InAs (film, strained InAs on AlSb, InSb-like interface, with AlSb, AlSb's edge is higher) was studied experimentally, and its size of the valence band offset equals 0.14 eV.
Si3N4 (amorphous, film, both layers hydrogenated amorphous, approximate, with Si) was studied experimentally, and its size of the valence band offset equals 1.2 eV.
MoSe2 (atomically thin van der Waals heterostructure, with WSe2) was studied experimentally, and its size of the valence band offset equals 0.3 eV.
As measured, GaAs0.51Sb0.49 (approximate value, staggered type-II, with InP, GaAs0.51Sb0.49's edge is higher) is found to have a size of the valence band offset of 0.78 eV.
As measured, ZnSe (zincblende, with GaAs, GaAs's edge is higher) is found to have a size of the valence band offset of 1.22 eV.
GaAs (average of experiments, uncertainty about 0.2 eV, with AlAs, GaAs's edge is higher) was studied experimentally, and its size of the valence band offset equals 0.45 eV.
CuInSe2 ((011) face, chalcopyrite, interface reacted above 490 K, CuxS interlayer formed, with CdS) was studied experimentally, and its size of the valence band offset equals 0.3 eV.
InN (P63mc, wurtzite, nonpolar side facets of nanorod heterostructure, polarisation-free, with GaN) was studied experimentally, and its size of the valence band offset equals 0.8 eV.
As measured, InN (with GaN) is found to have a size of the valence band offset of 0.58 eV.
InN (P63mc, wurtzite, nonpolar side facets of nanorod heterostructure, polarisation-free, with AlN) was studied experimentally, and its size of the valence band offset equals 1.4 eV.
AlN (P63mc, (0001) face, wurtzite, average over both growth sequences, with GaN, GaN's edge is higher) was studied experimentally, and its size of the valence band offset equals 0.8 eV.
GdScO3 (film, with Si) was studied experimentally, and its size of the valence band offset equals 2.5 eV.
PbTe ((100) face, amorphous Ge on PbTe(100), staggered gaps, with Ge, Ge's edge is higher) was studied experimentally, and its size of the valence band offset equals 0.35 eV.
HfO2 (film, with Si) was studied experimentally, and its size of the valence band offset equals 2.5 eV.
As measured, Al2O3 (film, γ, Al2O3 by pulsed laser deposition, with Ga2O3, Ga2O3's edge is higher) is found to have a size of the valence band offset of 0.5 eV.
Al2O3 (film on (-201) Ga2O3, with Ga2O3) was studied experimentally, and its size of the valence band offset equals 0.48 eV.
As measured, GaN (on SiC or Al2O3 substrate, with AlN, GaN's edge is higher) is found to have a size of the valence band offset of 0.8 eV.
Si (amorphous, film, hole barrier, jet vapor deposited nitride, with Si3N4, Si's edge is higher) was studied experimentally, and its size of the valence band offset equals 1.9 eV.
As measured, InAs ((100) face, InAs grown on GaSb at about 500 C, with GaSb) is found to have a size of the valence band offset of 0.51 eV.
SiO2 (approximate value, with Si) was studied experimentally, and its size of the valence band offset equals 4.6 eV.
As measured, InAs (with GaSb) is found to have a size of the valence band offset of 0.51 eV.
As measured, Al2O3 (film, ALD Al2O3, type I, with (Al0.14Ga0.86)2O3, (Al0.14Ga0.86)2O3's edge is higher) is found to have a size of the valence band offset of 0.23 eV.
GaAs (with InAs) was studied experimentally, and its size of the valence band offset equals 0.17 eV.
As measured, AlAs (average over several interfaces, amorphous or crystalline Ge, with Ge, Ge's edge is higher) is found to have a size of the valence band offset of 0.86 eV.